Experimental results

As measured, RbAg4I5 (α) is found to have a unit cell of a = 11.24 Å. Pb5Sb6S14 (monoclinic) was studied experimentally, and its unit cell equals a = 21.98 Å, b = 35.12 Å, c = 4.02 Å. SiO2 (high quartz (β-quartz), 873 K) was studied experimentally, and its unit cell equals a = 5.01 Å, c = 5.47 Å. Ga8Yb3 (Ga8Eu3 type) was studied experimentally, and its unit cell equals a = 4.225 Å, b = 4.34 Å, c = 25.665 Å. As measured, Mn2Nd8(SiO4)6O2 (P63/m, apatite) is found to have a unit cell of a = 9.47 Å, c = 6.91 Å. As measured, SmInO3 (orthorhombic perovskite) is found to have a unit cell of a = 5.589 Å, b = 8.082 Å, c = 5.886 Å. As measured, Kr (Fm-3m, fcc, 82 K) is found to have a unit cell of a = 5.69 Å. CoI2 (P-3m1, CdI2 type) was studied experimentally, and its unit cell equals a = 3.968 Å, c = 6.663 Å. As measured, Zn(IO3)2 (powder, monoclinic) is found to have a unit cell of a = 5.465 Å, b = 10.952 Å, c = 5.129 Å. NaMg19Al12(OH)54(CO3)6.5(SO4)4(H2O)28 (R-3m, motukoreaite) was studied experimentally, and its unit cell equals a = 9.172 Å, c = 33.51 Å. K2Mn(SO4)2(H2O)4 (leonite type) was studied experimentally, and its unit cell equals a = 12.03 Å. As measured, LaMnO3 (orthorhombic perovskite) is found to have a unit cell of a = 5.532 Å, b = 5.742 Å. Li was studied experimentally, and its unit cell equals a = 3.49 Å. RbTiOPO4 (orthorhombic) was studied experimentally, and its unit cell equals a = 12.96 Å, b = 10.56 Å. As measured, Mg0.5Mn0.5Fe2O4 (Fd-3m, spinel, quenched from 1673 K) is found to have a unit cell of a = 8.455 Å. As measured, SiO2 (coesite) is found to have a unit cell of a = 7.146 Å, b = 12.38 Å, c = 7.183 Å.